Reported measurements

Rb2NaAl3F12 was studied experimentally, and its unit cell equals a = 12.046 Å, b = 6.984 Å, c = 7.093 Å.
NdHg3 (P63/mmc, Ni3Sn type) was studied experimentally, and its unit cell equals a = 6.695 Å.
As measured, Y4Al2O9 is found to have a unit cell of a = 7.373 Å, b = 10.467 Å, c = 11.121 Å.
LaCuMg (P-62m, ZrNiAl type) was studied experimentally, and its unit cell equals a = 7.732 Å.
As measured, NbN (fcc) is found to have a unit cell of a = 4.387 Å.
YBa2Cu3O7 (ceramic, orthorhombic YBa2Cu3O7 type) was studied experimentally, and its unit cell equals a = 3.83 Å, b = 3.89 Å, c = 11.68 Å.
As measured, NdFeO3 (GdFeO3 type) is found to have a unit cell of a = 5.441 Å, b = 5.573 Å, c = 7.753 Å.
As measured, Cu3Sn (TiCu3 family, orthorhombic long-period superstructure) is found to have a unit cell of a = 5.52 Å.
SmCu9.2Mn1.8 (Ce(Mn,Ni)11 type) was studied experimentally, and its unit cell equals a = 8.357 Å, c = 4.939 Å.
As measured, Al4.53Ti0.17Si1.31O9.74 (mullite, 4.2 wt% TiO2) is found to have a unit cell of a = 7.564 Å, b = 7.701 Å, c = 2.893 Å.
Co64V15Si21 (Fm-3m, powder, L2_1, 298 K) was studied experimentally, and its unit cell equals a = 5.627 Å.
Mg2GeS4 (orthorhombic) was studied experimentally, and its unit cell equals b = 7.435 Å.
As measured, CsNb3O8 (R-3m, rhombohedral R-3m) is found to have a unit cell of c = 43.15 Å.
As measured, TiCu3 (β, A20, phase stable above about 600 C) is found to have a unit cell of a = 2.585 Å, b = 4.527 Å, c = 4.351 Å.
As measured, HgS (α, cinnabar) is found to have a unit cell of a = 4.149 Å, c = 9.495 Å.
As measured, Y2Co7B3 (P6/mmm, 298 K) is found to have a unit cell of c = 12.887 Å.